CsBr (Pm-3m, CsCl structure, for Cs, 593 to 823 K) by measurement -> activation energy of diffusion 1.5 eV
MgO (lattice diffusion, for O) by measurement -> activation energy of diffusion 2.7 eV